Measured properties

According to lab measurements, Ho3Fe5O12 (Ia-3d, garnet, 300 K) has a saturation magnetisation of 0.082 T.
According to lab measurements, Co90Fe10 (film, 20 Å thick) has a saturation magnetisation of 1.9 T.
In the laboratory, Y0.45Eu1.45Ca1.1Fe3.9Si0.6Ge0.5O12 (film, garnet, epitaxial film, 298 K) shows a saturation magnetisation of 0.022 T.
According to lab measurements, Ni70Fe27B3 (Fm-3m, film, fcc) has a saturation magnetisation of 1 T.
According to lab measurements, BaBi0.45Co1.2Ti1.2Fe9.15O19 (ceramic, M-type hexaferrite, sintered at 900 C) has a saturation magnetisation of 0.33 T.
According to lab measurements, FePt (P4/mmm, L1_0) has a saturation magnetisation of 1.2 T.
According to lab measurements, Fe2O3 (maghemite (γ), 298 K) has a saturation magnetisation of 0.54 T.
In the laboratory, Fe2O3 (R-3c, hematite, weak spontaneous magnetisation from spin canting, above Morin transition, in the basal plane, 298 K) shows a saturation magnetisation of 0.0031 T.
In the laboratory, Fe (α, 273 K) shows a saturation magnetisation of 2.2 T.
In the laboratory, BaMn2Fe16O27 (W-type hexaferrite, 300 K) shows a saturation magnetisation of 0.39 T.
In the laboratory, HoFeO3 (weak ferromagnetism of canted antiferromagnet) shows a saturation magnetisation of 0.0091 T.
In the laboratory, Fe40Ni40B20 (amorphous, 298 K) shows a saturation magnetisation of 1 T.
According to lab measurements, MnFe2O4 (298 K) has a saturation magnetisation of 0.45 T.
According to lab measurements, Er3Fe5O12 (Ia-3d, garnet, 298 K) has a saturation magnetisation of 0.13 T.
In the laboratory, MnFe2O4 (Fd-3m, spinel, 0 K) shows a saturation magnetisation of 0.7 T.
According to lab measurements, Er3Fe5O12 (Ia-3d, garnet, 300 K) has a saturation magnetisation of 0.11 T.